Laboratory data

Task: give the experimental result for Fe (austenite (fcc), for C).
Answer: diffusion prefactor D0 0.2 cm²/s

Task: give the experimental result for InSb (for Li).
Answer: diffusion prefactor D0 0.0007 cm²/s

Q: What diffusion prefactor D0 has been measured for InP (for P)?
A: 7e+10 cm²/s.

Task: give the experimental result for Pb (fcc, for Pb).
Answer: diffusion prefactor D0 1.4 cm²/s

Q: What diffusion prefactor D0 has been measured for Nb0.65U0.35 (polycrystal, for Nb, 1473 to 1773 K)?
A: 0.076 cm²/s.

Task: give the experimental result for ThO2 (for Pa, 2073 to 2273 K).
Answer: diffusion prefactor D0 2.91e-05 cm²/s

Task: give the experimental result for Si3N4 (polycrystal, for N).
Answer: diffusion prefactor D0 0.01 cm²/s

Q: What diffusion prefactor D0 has been measured for Ni0.792Fe0.208 (for Ni, 1087 to 1473 K)?
A: 0.00719 cm²/s.

Q: What diffusion prefactor D0 has been measured for CdTe (for In, 720 to 1300 K)?
A: 0.041 cm²/s.

Task: give the experimental result for Fe0.485Al0.515 (B2, single-exponential fit, for Al).
Answer: diffusion prefactor D0 8700 cm²/s

Task: give the experimental result for Li (Im-3m, polycrystal, bcc, for Li, 308 to 451 K).
Answer: diffusion prefactor D0 0.14 cm²/s

Task: give the experimental result for Si (intrinsic, inert ambient, for As, 1113 to 1523 K).
Answer: diffusion prefactor D0 13 cm²/s